As measured, BaF2 (adiabatic, 298 K) is found to have an elastic constant C44 of 25.7 GPa.